Measured properties

Experiment gives NbN a unit cell of a = 4.392 Å.